Values from experiment

## Fe (298 K)
Measured results
volume thermal expansion coefficient: 35.7 10⁻⁶/K

## Al (three times linear coefficient, 293 K)
Measured results
volume thermal expansion coefficient: 67.2 10⁻⁶/K

## K (319.8 K)
Measured results
volume thermal expansion coefficient: 249.2 10⁻⁶/K

## Al2O3 (R-3c, corundum, assessed fit to data, 1500 K)
Measured results
volume thermal expansion coefficient: 33.63 10⁻⁶/K

## SrTiO3
Measured results
volume thermal expansion coefficient: 25 10⁻⁶/K

## As2O3 (arsenolite (cubic), 273 to 298 K)
Measured results
volume thermal expansion coefficient: 110 10⁻⁶/K

## Sr5(PO4)3F
Measured results
volume thermal expansion coefficient: 27.3 10⁻⁶/K

## NaCl (600 K)
Measured results
volume thermal expansion coefficient: 147 10⁻⁶/K

## H2O (ice, 273 K)
Measured results
volume thermal expansion coefficient: 153 10⁻⁶/K

## RbBr (mean over range printed as 0-79 C)
Measured results
volume thermal expansion coefficient: 104 10⁻⁶/K

## Na (from analytical expression for expansivity data, 298.2 K)
Measured results
volume thermal expansion coefficient: 207.37 10⁻⁶/K

## KNO3 (78 to 195 K)
Measured results
volume thermal expansion coefficient: 140 10⁻⁶/K